Reported measurements

Experiments find that EuS (151Eu, Eu2+, against Eu2O3, for Eu, 4.2 K) has an isomer shift of -12.6 mm/s.